Reported measurements

- Sn (I41/amd, β (white)): work function (measured) 4.42 eV
- Au ((111) face): work function (measured) 5.31 eV
- Au (average of literature values): work function (measured) 4.89 eV
- Sn (relatively uncertain value): work function (measured) 4.42 eV
- W (Im-3m, (110) face, bcc): work function (measured) 5.15 eV
- V2O5 ((0-10) face): work function (measured) 6.71 eV
- Mo (film, polycrystalline): work function (measured) 4.6 eV
- W ((310) face, clean surface): work function (measured) 4.25 eV
- Si (Fd-3m, diamond): work function (measured) 5.05 eV
- Cr (mean of literature values): work function (measured) 4.51 eV
- Cs (polycrystal, bcc, approximate): work function (measured) 1.85 eV
- C: work function (measured) 4.34 eV